Measured properties

| composition | density [g/cm³], lab-measured |
|---|---|
| MnSO4(H2O)1 | 3 |
| Li (solid at melting point, 453.6 K) | 0.52 |
| Al4(PO4)3(OH)3(H2O)9 (vantasselite, measured specific gravity) | 2.3 |
| KCl (650 K) | 1.9 |
| Ca4Mn4(SiO4)5(H2O)4 (orientite) | 3 |
| Cu2(PO4)(OH) (Pnnm, libethenite) | 4 |
| Al6Si2O13 (mullite, 298 K) | 3.2 |
| Mg3(PO4)2 (P21/c, farringtonite, calculated X-ray density) | 2.8 |
| CoPt (permanent-magnet alloy, 76.7 wt% Pt) | 16 |
| As (grey, X-ray density) | 5.7 |
| GdB6 (cubic) | 5.3 |
| LiNbO3 (1373 K) | 4.6 |
| Eu(OH)2(H2O) | 4.7 |
| FeAsO4(H2O)3.5 (kankite, measured specific gravity) | 2.7 |
| Fe(UO2)2(PO4)2(H2O)8 (bassetite) | 3.4 |
| K2MnF5(H2O) (P21/m) | 2.8 |
| Mo2B | 9.3 |
| Al2O3 (ceramic, 99.9% Al2O3, 4 um grains) | 4 |
| (NH4)2HPO4 (specific gravity 60/60 F, 289 K) | 1.6 |
| CsNH2 (P4/nmm, tetragonal) | 3.6 |
| MgF2 (sellaite, specific gravity, natural mineral, 298 K) | 3.1 |
| Yb (Fm-3m, β, fcc) | 7 |
| AlAsO4(H2O)2 (Pbca, mansfieldite) | 3.1 |
| Sb2O3 (Pccn, valentinite, X-ray density from cell) | 5.8 |
| AlSb (677 K) | 4.2 |
| Sc (298 K) | 3 |
| MgCO3(H2O)3 (nesquehonite, calculated from X-ray cell) | 1.8 |
| YbB4 | 7.3 |
| Na3AlF6 (cryolite, specific gravity, natural mineral) | 3 |
| Ge4Bi2Te7 (cubic, metastable, highly disordered) | 6.8 |
| LiFeSnO4 (Pnma, powder, ramsdellite, high-temperature form) | 5.3 |
| WS2 | 7.6 |